Measured properties

[measured] Ag (film, at 4370 nm, chemically deposited, 298 K): extinction coefficient = 32.6
[measured] Mo (at 1240 nm): extinction coefficient = 5.58